Laboratory data

CsBr (Pm-3m, CsCl type) was studied experimentally, and its unit cell equals a = 4.289 Å.